Reported measurements

As measured, VN (Fm-3m, polycrystal, rock-salt, chemical diffusion, for N, 1773 K) is found to have a diffusion coefficient of 2.5e-08 cm²/s.

NH4NO3 (solid, at the melting point, high-temperature phase (398-443 K), for NH4) was studied experimentally, and its diffusion coefficient equals 2e-08 cm²/s.

U (polycrystal, β, for Cr, 943 K) was studied experimentally, and its diffusion coefficient equals 3.6e-10 cm²/s.

As measured, Ti (P63/mmc, α, hexagonal close-packed, for Al, along c, 1073 K) is found to have a diffusion coefficient of 5.02e-15 cm²/s.

La0.6Sr0.4Co0.8Ni0.2O3 (perovskite, tracer, oxygen-nonstoichiometric O3-x, for O, 1173 K) was studied experimentally, and its diffusion coefficient equals 4e-07 cm²/s.

Cu1.985Te (chemical diffusion coefficient, for Cu, 673 K) was studied experimentally, and its diffusion coefficient equals 0.0008 cm²/s.

As measured, Ti0.8883Zr0.1117 (bcc, impurity diffusion, for Mo, 1373 K) is found to have a diffusion coefficient of 2.86e-09 cm²/s.

Li0.097WO3 (amorphous, film, chemical diffusion, thermally evaporated film, for Li) was studied experimentally, and its diffusion coefficient equals 2.4e-12 cm²/s.

As measured, La0.80Sr0.20MnO3 (oxygen tracer diffusion, for O, 1273 K) is found to have a diffusion coefficient of 6.6e-13 cm²/s.

As measured, Pd0.448Au0.283Ag0.271 (ternary interdiffusion coefficient, direct term, Ag as dependent component, for Au, 898 K) is found to have a diffusion coefficient of 2.78e-13 cm²/s.

Si (for As, 1373 K) was studied experimentally, and its diffusion coefficient equals 2.06e-14 cm²/s.

As measured, Na (self-diffusion, for Na, 298.2 K) is found to have a diffusion coefficient of 5.81e-09 cm²/s.

As measured, Ag2S (interdiffusion, about 5 mol% concentration difference, for Cu, 503 K) is found to have a diffusion coefficient of 4.1e-06 cm²/s.

Co0.355Ni0.354Fe0.291 (ternary interdiffusion, main coefficient, Fe as solvent, for Ni, 1588 K) was studied experimentally, and its diffusion coefficient equals 7.3e-10 cm²/s.

As measured, K (approximate value, for Au, 298 K) is found to have a diffusion coefficient of 7e-06 cm²/s.

La0.8Sr0.2MnO3 (tracer diffusion coefficient D*, for O, 973 K) was studied experimentally, and its diffusion coefficient equals 3.1e-16 cm²/s.

V0.05Zr0.775Ti0.175 (main ternary interdiffusion coefficient, Ti solvent-fixed frame, for V, 1073 K) was studied experimentally, and its diffusion coefficient equals 1.24e-09 cm²/s.

As measured, Al (for Si, 773 K) is found to have a diffusion coefficient of 7.5e-10 cm²/s.

Ti0.962Al0.038 (β, partial diffusion coefficient, for Ti, 1523 K) was studied experimentally, and its diffusion coefficient equals 4.61e-09 cm²/s.

GaAs (Al-Ga interdiffusion in annealed AlAs/GaAs multilayer, for Al, 1373 K) was studied experimentally, and its diffusion coefficient equals 1.93e-15 cm²/s.

Fe0.91O (wüstite, chemical diffusion coefficient, not self-diffusion, for Fe, 1273 K) was studied experimentally, and its diffusion coefficient equals 5.5e-07 cm²/s.

Cr0.092Ni0.79Co0.118 (fcc, main ternary interdiffusion coefficient, Co solvent-fixed frame, for Cr, 1573 K) was studied experimentally, and its diffusion coefficient equals 1.25e-09 cm²/s.

K0.4Na0.6AlSi3O8 (alkali feldspar, Na-K interdiffusion (exchange) coefficient, for K, along perpendicular to (001), 1173 K) was studied experimentally, and its diffusion coefficient equals 1e-13 cm²/s.

As measured, Si (for B, 1473 K) is found to have a diffusion coefficient of 1.3e-12 cm²/s.

HgTe (interdiffusion, chalcogen saturated, extrapolated to pure compound, for Se, 823 K) was studied experimentally, and its diffusion coefficient equals 1e-06 cm²/s.

As measured, CoO (oxygen pressure 1 atm, for Co, 1273 K) is found to have a diffusion coefficient of 2.6e-09 cm²/s.

As measured, Al (mean of two measurements, for Al, 916 K) is found to have a diffusion coefficient of 1.29e-08 cm²/s.

As measured, Fe0.92Zn0.08 (Im-3m, α, chemical interdiffusion coefficient, for Zn, 926 K) is found to have a diffusion coefficient of 1.69e-13 cm²/s.

InAs0.6P0.4 (for Zn, 803 K) was studied experimentally, and its diffusion coefficient equals 1.34e-12 cm²/s.

As measured, Ag (for Ag, 1067 K) is found to have a diffusion coefficient of 3.64e-10 cm²/s.

Be (P63/mmc, α, hcp, for Be, along c, 1370 K) was studied experimentally, and its diffusion coefficient equals 3.29e-07 cm²/s.

Fe (Fm-3m, γ (fcc), for Fe, 1425 K) was studied experimentally, and its diffusion coefficient equals 2.19e-11 cm²/s.